The band-gap energy is 0 eV for SrPd2Bi2 and 0 eV for SrFe2P2.